Reported measurements

Experiment gives GaAs (averaged curvature mass, light holes, 300 K) a hole mass of 0.076 m_e.